SrZrO3 | experimental | melting point 2710 °C
InTeCl | experimental | melting point 453 °C